Experimental results

In the laboratory, Si (spherical average, light holes) shows a hole mass of 0.16 m_e.

In the laboratory, TlCl (polaron mass, X point, perpendicular to 100, along perpendicular to [100]) shows a hole mass of 0.98 m_e.

In the laboratory, HgTe (F-43m, zincblende, 298 K) shows a hole mass of 0.3 m_e.

In the laboratory, MnTe (6e+18 carriers per cm³, hexagonal, p-type, from thermopower and resistivity, 100 K) shows a hole mass of 0.3 m_e.

In the laboratory, SiC (alpha, wurtzite, 300 K) shows a hole mass of 1 m_e.

In the laboratory, CuInS2 (roquesite) shows a hole mass of 1.3 m_e.

According to lab measurements, Ge (Fd-3m, diamond, density-of-states, 298 K) has a hole mass of 0.4 m_e.

In the laboratory, GaN (300 K) shows a hole mass of 0.6 m_e.